Reported measurements

Researchers measured Cu2FeSnS4 (at 420 nm, stannite, minimum) and found that its reflectance is 20 %.